Researchers measured Al2SiO5 (sillimanite, 298 K) and found that its thermal conductivity is 9.1 W/(m K).
When Yb0.5Ba7.5Ga16Ge30 (Pm-3n, type-I clathrate, 298 K) is measured, the thermal conductivity is 1.5 W/(m K).
When Al2O3 (R-3c, ceramic, corundum, brick, density 3750 kg/m3, 273.15 K) is measured, the thermal conductivity is 21 W/(m K).
When Zr0.913Y0.087O1.957 (approximate) is measured, the thermal conductivity is 2.3 W/(m K).
When Si3N4 (ceramic, pressureless sintered, 473 to 1023 K) is measured, the thermal conductivity is 17 W/(m K).
When Al3Mg2 (polycrystal, β, lattice part, Wiedemann-Franz electronic part subtracted, 300 K) is measured, the thermal conductivity is 22 W/(m K).
Researchers measured SrTi0.8Nb0.2O3 (1000 K) and found that its thermal conductivity is 3.5 W/(m K).
Researchers measured TiC (293 K) and found that its thermal conductivity is 36 W/(m K).
Researchers measured BeO (ceramic, 99% BeO, 2.9 g/cm3, 298 K) and found that its thermal conductivity is 243 W/(m K).
Researchers measured Ni (1000 K) and found that its thermal conductivity is 68 W/(m K).
When SiO2 (amorphous, fused silica, 773 K) is measured, the thermal conductivity is 2.1 W/(m K).
Researchers measured Mg2Al4Si5O18 (ceramic, cordierite, density 2530 kg/m3, 298 K) and found that its thermal conductivity is 3 W/(m K).